Values from experiment

## SiO2 (amorphous, film, CVD from SiH4+O2 at 450 C, contains H)
Experimental results
density: 2.1 g/cm³

## Ag3SbS3 (R3c, pyrargyrite, proustite type, X-ray density)
Experimental results
density: 5.861 g/cm³

## Na2SO4(H2O)10 (approximate, 298 K)
Experimental results
density: 1.46 g/cm³

## C (graphite, theoretical pore-free crystal density)
Experimental results
density: 2.26 g/cm³

## TlClO4 (288 to 298 K)
Experimental results
density: 4.89 g/cm³

## UO2 (fcc cubic)
Experimental results
density: 10.97 g/cm³

## La (Fm-3m, β, fcc, 598 K)
Experimental results
density: 6.187 g/cm³

## ZrSi2 (theoretical density)
Experimental results
density: 4.9 g/cm³

## Ti5Si3
Experimental results
density: 4.4 g/cm³

## ReSi2 (295 K)
Experimental results
density: 10.8 g/cm³

## RbMn(BeF3)3 (P-6c2, powder, benitoite type, X-ray density)
Experimental results
density: 2.86 g/cm³

## SiO2 (amorphous, film, LPCVD from TEOS at 700 C)
Experimental results
density: 2.2 g/cm³

## Mn2B
Experimental results
density: 7.186 g/cm³

## Te (class 32)
Experimental results
density: 6.24 g/cm³

## Sr10(SiO4)2(PO4)2(SO4)2F2 (hexagonal, directly measured)
Experimental results
density: 4.03 g/cm³

## NaBe4SbO7 (swedenborgite)
Experimental results
density: 4.29 g/cm³

## Be
Experimental results
density: 1.82 g/cm³

## Ba3MgNb2O9 (perovskite, theoretical density from lattice constants)
Experimental results
density: 6.211 g/cm³

## Pu (η, body-centred tetragonal, phase stable at 450-472 C)
Experimental results
density: 16 g/cm³

## BAs (cubic)
Experimental results
density: 5.22 g/cm³

## As2S2 (red, monoclinic (realgar))
Experimental results
density: 3.51 g/cm³

## Ga (A11)
Experimental results
density: 5.91 g/cm³

## Al2Se3 (α)
Experimental results
density: 3.91 g/cm³

## LiVO3
Experimental results
density: 3.005 g/cm³

## UO2(NO3)2(H2O)6 (288 to 298 K)
Experimental results
density: 2.74 g/cm³

## Al (rolled)
Experimental results
density: 2.66 g/cm³

## C (amorphous, film, ta-C, deposited at 60 A arc current)
Experimental results
density: 3.067 g/cm³

## CoCl2(H2O)6
Experimental results
density: 1.9 g/cm³

## Zr(SO4)2(H2O)4 (Fddd, zircosulfate, orthorhombic, natural mineral)
Experimental results
density: 2.85 g/cm³

## Fe3(OH)3(PO4)2 (Pbcn, kryzhanovskite)
Experimental results
density: 3.31 g/cm³

## Ti7.07S12 (R-3m, 12R, X-ray density)
Experimental results
density: 3.46 g/cm³

## NH4Sm(SO4)2(H2O)4 (P21/c, monoclinic)
Experimental results
density: 2.67 g/cm³